Measured properties

PbS (Fm-3m, galena) by measurement -> density 7.6 g/cm³
PbCl2 (orthorhombic, 298 K) by measurement -> density 5.9 g/cm³
CdS (wurtzite, zincblende, 300 K) by measurement -> density 4.8 g/cm³
AgI (F-43m, miersite, cubic, 298 K) by measurement -> density 5.7 g/cm³
U3O8 (orthorhombic) by measurement -> density 8.4 g/cm³
Be2SiO4 (R-3, phenakite, specific gravity) by measurement -> density 3 g/cm³
CaMgSi2O6 (C2/c, diopside, calculated from X-ray cell) by measurement -> density 3.3 g/cm³
Fe (purified, 0.05% impurity) by measurement -> density 7.9 g/cm³
NaCl (293 K) by measurement -> density 2.2 g/cm³
Eu2O3 (monoclinic, theoretical density) by measurement -> density 8 g/cm³
GeO2 by measurement -> density 4.3 g/cm³
Gd0.33Co0.67 (amorphous) by measurement -> density 7.5 g/cm³
Mg2SiO4 (Pnma, forsterite) by measurement -> density 3.2 g/cm³
C (graphite, theoretical (full) density) by measurement -> density 2.2 g/cm³
CuAl2 (I4/mcm, khatyrkite, calculated from X-ray cell, natural crystal with minor Zn) by measurement -> density 4.4 g/cm³
CaFeSi2O6 (C2/c, hedenbergite) by measurement -> density 3.6 g/cm³